By experiment, one obtains for BaF2 (β, to α) a transition pressure of 2.5 GPa.

Measurements on Si (to cF4 (FCC) structure, from a preceding high-pressure phase) yield a transition pressure of 78 GPa.

Measurements on CaSi2 (P-3m1, trigonal (phase III), to AlB2-like phase IV) yield a transition pressure of 15 GPa.

By experiment, one obtains for Bi (I, to phase II, midpoint of hysteresis) a transition pressure of 2.55 GPa.

Measurements on HgTe (Fm-3m, NaCl, to Cmcm, on pressure increase, 298 K) yield a transition pressure of 10 GPa.

Measurements on Pa (I4/mmm, tI2-Pa, to oC4-U type, 298 K) yield a transition pressure of 77 GPa.

Measurements on K (Fm-3m, cF4 (Cu type), to tI19.2 incommensurate host-guest structure, 298 K) yield a transition pressure of 23 GPa.

Measurements on BiFeO3 (Pnma, to a non-cubic high-pressure phase, 298 K) yield a transition pressure of 38 GPa.

Measurements on (NH3)K3C60 (Fmmm, powder, orthorhombic Fmmm, to orthorhombic Fddd; approximate value) yield a transition pressure of 1 GPa.

Measurements on NH4NO3 (II, to phase IV, 380 K) yield a transition pressure of 0.3923 GPa.

By experiment, one obtains for CdS (P63mc, wurtzite, to NaCl structure) a transition pressure of 2.3 GPa.

Measurements on Cs (to Cs-IV, 300 K) yield a transition pressure of 4.3 GPa.

Measurements on KCN (II, to IV, 293 K) yield a transition pressure of 1.9711 GPa.

Measurements on BaFe1.6Cr0.4As2 (I4/mmm, powder, ThCr2Si2 type, to isostructural collapsed tetragonal, from c/a kink, 298 K) yield a transition pressure of 14.8 GPa.

Measurements on GaN (P63mc, wurtzite, to rock-salt (NaCl), on loading) yield a transition pressure of 47 GPa.

By experiment, one obtains for As (to As-IV, 300 K) a transition pressure of 125 GPa.